Reported measurements

SiC (R3m, 51R, 300 K) by measurement -> density 3.218 g/cm³
Al(OH)3 (P21/c, gibbsite) by measurement -> density 2.4 g/cm³
Fe2(SO4)3(H2O)9 (coquimbite, specific gravity) by measurement -> density 2.1 g/cm³
AlN (whisker, from specific gravity) by measurement -> density 3.3 g/cm³
Zn5(CO3)2(OH)6 (C2/m, hydrozincite, measured specific gravity) by measurement -> density 4 g/cm³
PbS (galena, specific gravity) by measurement -> density 7.5 g/cm³
W (specific gravity relative to water, 298 K) by measurement -> density 19.1 g/cm³
PbBe2(PO4)2 (P21/c, hurlbutite type, calculated from X-ray cell) by measurement -> density 4.504 g/cm³
SrTm2S4 (Pnma, CaFe2O4 type) by measurement -> density 5.58 g/cm³
Zr0.76Y0.48O2.24 (cubic) by measurement -> density 5.72 g/cm³
GeI4 by measurement -> density 4.3 g/cm³
Fe2(SO4)3(H2O)9 (coquimbite) by measurement -> density 2.1 g/cm³
NbBr5 (powder, orthorhombic, X-ray density from lattice parameters) by measurement -> density 4.43 g/cm³
Mg2Sn (300 K) by measurement -> density 3.6 g/cm³
Mg3Si2O5(OH)4 (C2/m, clino-chrysotile) by measurement -> density 2.53 g/cm³
SiO2 (β-cristobalite (low-temperature form)) by measurement -> density 2.34 g/cm³